Task: give the experimental result for Al2Si2O5(OH)4 (dickite, monoclinic, 298 K).
Answer: density 2.6 g/cm³

Q: What density has been measured for PbO (tetragonal)?
A: 9.36 g/cm³.

Q: What density has been measured for NaBePO4 (beryllonite)?
A: 2.83 g/cm³.

Task: give the experimental result for NbBe12.
Answer: density 2.91 g/cm³